compound	Curie-Weiss temperature (measured) [K]
DyCu4Al8 (I4/mmm, ThMn12 type)	-5
La2Ca2MnO7 (layered perovskite)	-31.3